By experiment, one obtains for Ti3SiC2 (P63/mmc) a Vickers hardness of 4 GPa. Measurements on MoSi2 (ceramic, 100 N load, about 28 um grains) yield a Vickers hardness of 9.3 GPa. Measurements on Rh yield a Vickers hardness of 1.2 GPa. By experiment, one obtains for Al2O3 (ceramic, 99.9% purity) a Vickers hardness of 18 GPa. By experiment, one obtains for C (diamond, approximate value, conventional indentation) a Vickers hardness of 150 GPa. Measurements on BaSnO3 (ceramic, 95% dense, 298 K) yield a Vickers hardness of 5 GPa. By experiment, one obtains for VC (Fm-3m, (001) face, rocksalt, along [110], 623 K) a Vickers hardness of 17 GPa. Measurements on AlCoCrFeNi (film, bcc, two sublattices, HVOF thermally sprayed coating, 300 g load) yield a Vickers hardness of 7.4 GPa. By experiment, one obtains for Au0.9Pt0.1 (annealed) a Vickers hardness of 0.45 GPa. Measurements on TiC (ceramic, spark plasma sintered at 1650 °C, 97.9% dense) yield a Vickers hardness of 28 GPa. By experiment, one obtains for Al (HV5, 99.99% purity, after 10 dilatometer heating cycles) a Vickers hardness of 0.13 GPa. Measurements on SiO2 (amorphous, silica glass) yield a Vickers hardness of 8.7 GPa. Measurements on VC (cubic) yield a Vickers hardness of 29 GPa. Measurements on Mg2Si yield a Vickers hardness of 4.4 GPa. By experiment, one obtains for WC ((0001) face, hexagonal) a Vickers hardness of 22 GPa. Measurements on SiC (ceramic, α and β mixture, post-HIP, Al aid, 1 kg load, 15 s, 773 K) yield a Vickers hardness of 18 GPa.